Laboratory data

formula, source, formation enthalpy [kJ/mol]
"Ag3AsO4 (cubic, 298 K)", measured, -634
AlH3, measured, -11
"WCl6 (α1, 298 K)", measured, -594
"Nd2(SO4)3(H2O)8 (monoclinic, 298 K)", measured, -6380
MnS, measured, -194
"Fe2P (hexagonal, 298 K)", measured, -160
NbCl3.13 (298 K), measured, -601
"NbCl3 (Nb3Cl8 type, nonstoichiometric phase)", measured, -586
"MnSi1.7 (tetragonal, 298 K)", measured, -76
"Na2CrO4 (rhombic, 298 K)", measured, -1340
"MgCO3 (magnesite, 298 K)", measured, -1110
"KBO2 (R-3c, 298 K)", measured, -995